Pr (dhcp, sublimation enthalpy at 298 K, 298 K) by measurement -> cohesive energy 355.6 kJ/mol
Na (heat of sublimation at 0 K, 0 K) by measurement -> cohesive energy 108 kJ/mol
Pr (enthalpy of atomization at 298.15 K, 298.15 K) by measurement -> cohesive energy 355.6 kJ/mol
Ni (heat of atomization) by measurement -> cohesive energy 430 kJ/mol
V (Im-3m, bcc, standard enthalpy of atomization, 298 K) by measurement -> cohesive energy 514 kJ/mol
B (enthalpy of atomization at 298 K, 298 K) by measurement -> cohesive energy 582 kJ/mol
C (graphite, enthalpy of atomization at 298 K, 298 K) by measurement -> cohesive energy 716.7 kJ/mol
Nb (enthalpy of atomization) by measurement -> cohesive energy 733 kJ/mol
P (atomisation enthalpy at 298 K, 298 K) by measurement -> cohesive energy 317 kJ/mol
Ac (enthalpy of atomization at 298.15 K, 298.15 K) by measurement -> cohesive energy 406 kJ/mol
S (orthorhombic, atomisation enthalpy at 298 K, 298 K) by measurement -> cohesive energy 279 kJ/mol
Fe by measurement -> cohesive energy 405 kJ/mol
Nb (atomisation enthalpy at 298 K, 298 K) by measurement -> cohesive energy 721 kJ/mol
Al (sublimation enthalpy) by measurement -> cohesive energy 327 kJ/mol
Na (sublimation enthalpy at 25 C, 298 K) by measurement -> cohesive energy 108.7 kJ/mol
W (enthalpy of atomization at 298 K, from standard state, 298 K) by measurement -> cohesive energy 849.8 kJ/mol